Laboratory data

| composition | bulk modulus [GPa], lab-measured |
|---|---|
| NaNO2 (isothermal) | 22 |
| Kr (fcc) | 3.5 |
| Sm2SrAl2O7 | 160 |
| Si (isotropic aggregate from single-crystal elastic constants) | 98 |